Values from experiment

## TiO2 (P42/mnm, at 589.3 nm, rutile, 293 K)
Experimental results
refractive index: 2.76

## Si3N4 (amorphous, film, at 630 nm)
Experimental results
refractive index: 2.05

## CaAl2Si7O18(H2O)6 (at 589 nm, heulandite, anisotropic crystal)
Experimental results
refractive index: 1.48

## SrTiO3 (at 590 nm)
Experimental results
refractive index: 2.406

## NaAl(WO4)2 (at 589 nm, orthorhombic, greatest principal value)
Experimental results
refractive index: 1.702

## VOSO4(H2O)5 (P21/c, at 589 nm, minasragrite, least principal value)
Experimental results
refractive index: 1.513

## CsBr (Tl-activated)
Experimental results
refractive index: 1.7

## GaN (P63mc, film, at 370 nm, wurtzite, in the basal plane)
Experimental results
refractive index: 2.73

## BaTiSi3O9 (at 589 nm, benitoite, least principal value)
Experimental results
refractive index: 1.755

## CuAlSe2 (at 1500 nm, in the basal plane)
Experimental results
refractive index: 2.4969

## K2Pt(NO2)2Cl4 (isomer with NO2 trans to NO2, greatest principal value)
Experimental results
refractive index: 1.796

## As40S30Se30 (amorphous, film, at 632.8 nm, after light exposure, film under 100 nm thick)
Experimental results
refractive index: 2.949

## UO3(H2O) (Pbca, at 589 nm, β, greatest principal value)
Experimental results
refractive index: 1.78

## S (at 589 nm, rhombic α, middle principal value, 298 K)
Experimental results
refractive index: 2.0377

## KMg3AlSi3O10F2 (at 589 nm, synthetic end-member fluor-phlogopite, least principal value)
Experimental results
refractive index: 1.522

## ZnS (at 600 nm, cubic, -43m)
Experimental results
refractive index: 2.364

## K3Na(CrO4)2 (at 589 nm, hexagonal, along c)
Experimental results
refractive index: 1.7361

## La3Ga5SiO14 (at 589 nm, langasite, greatest principal value)
Experimental results
refractive index: 1.921

## K3Cr(CN)6 (P21/c, at 589 nm, least principal value)
Experimental results
refractive index: 1.5221

## CdGeAs2 (at 2400 nm, along c)
Experimental results
refractive index: 3.7545

## Li2BeSiO4 (at 589 nm, liberite, greatest principal value)
Experimental results
refractive index: 1.638

## NaCa2Al4(CO3)4(OH)8Cl (P4/nmm, at 589 nm, tunisite, in the basal plane)
Experimental results
refractive index: 1.573

## Ho2O3 (at 589 nm, B-type, only one index listed)
Experimental results
refractive index: 2.03

## (NH4)2Fe3(SO4)4(OH)3(H2O)3 (at 589 nm, clairite, greatest principal value)
Experimental results
refractive index: 1.607